Reported measurements

Tl2NaMoF6 (Fm-3m, powder, elpasolite) | lab-measured | density 6.45 g/cm³
Mg2SiO4 (Pnma, forsterite) | lab-measured | density 3.216 g/cm³
Fe2O3 (α, natural, aggregate of large crystals) | lab-measured | density 5.26 g/cm³
Be3P2 (cubic, anti-Mn2O3 type, 298 K) | lab-measured | density 2.25 g/cm³
Cu3SbS3.25 (tetrahedrite) | lab-measured | density 4.97 g/cm³
B10H14 (monoclinic, 298 K) | lab-measured | density 0.948 g/cm³
Ca4Pb6Si6O21Cl2 (nasonite) | lab-measured | density 5.55 g/cm³
PbF2 (Fm-3m, powder, CaF2 type, 310 K) | lab-measured | density 7.762 g/cm³
HCaZn2(AsO4)2(OH) (prosperite) | lab-measured | density 4.31 g/cm³
SiO2 (high quartz, 848 K) | lab-measured | density 2.54 g/cm³
BiAsO4 (monoclinic, 298 K) | lab-measured | density 7.14 g/cm³
P3N3Cl6 (cyclic trimer) | lab-measured | density 1.99 g/cm³
P (red, 293 K) | lab-measured | density 2.3 g/cm³
Cu (solid at melting point, 1357.77 K) | lab-measured | density 8.36 g/cm³
HgWO4 (monoclinic) | lab-measured | density 9.212 g/cm³
Os (hexagonal, 298 K) | lab-measured | density 22.57 g/cm³